Laboratory data

## Pb0.724Sr0.276Se (film, PbSe-like mode)
Experimental results
zone-centre TO phonon: 51 cm⁻¹

## CdS (P63mc, wurtzite, 298 K)
Experimental results
zone-centre TO phonon: 241 cm⁻¹

## Hg0.89Mn0.11Te (F-43m, zincblende, HgTe-like mode of mixed crystal, 77 K)
Experimental results
zone-centre TO phonon: 119 cm⁻¹

## SrCl2 (Fm-3m, fluorite)
Experimental results
zone-centre TO phonon: 147 cm⁻¹

## RbI (Fm-3m, NaCl structure)
Experimental results
zone-centre TO phonon: 75.9 cm⁻¹

## AgCl
Experimental results
zone-centre TO phonon: 106 cm⁻¹

## Cd0.6Zn0.4Te (ZnTe-like mode, 300 K)
Experimental results
zone-centre TO phonon: 178.62 cm⁻¹

## CdS0.27Se0.73 (A1, lower of two modes, along c)
Experimental results
zone-centre TO phonon: 168.6 cm⁻¹

## BAs (F-43m, zinc blende)
Experimental results
zone-centre TO phonon: 695 cm⁻¹

## GaP
Experimental results
zone-centre TO phonon: 367.3 cm⁻¹

## Si (approximate, substrate peak)
Experimental results
zone-centre TO phonon: 520 cm⁻¹

## NaCl
Experimental results
zone-centre TO phonon: 164 cm⁻¹

## MgO (Fm-3m, NaCl type)
Experimental results
zone-centre TO phonon: 400 cm⁻¹

## TlBr (290 K)
Experimental results
zone-centre TO phonon: 47.9 cm⁻¹

## BeO (P63mc, wurtzite, A1)
Experimental results
zone-centre TO phonon: 678 cm⁻¹

## Al0.15Ga0.85N (film, A1, along c)
Experimental results
zone-centre TO phonon: 542.1 cm⁻¹